Values from experiment

K2H2P2O6(H2O)3 (at 589 nm, orthorhombic, middle principal value) by measurement -> refractive index 1.4843